- (NH4)2SO4 (at 100 kHz, along c, 293 K): static permittivity (experimental) 9.3
- NaCl (Fm-3m, NaCl structure, at 1 MHz, 289 K): static permittivity (experimental) 5.93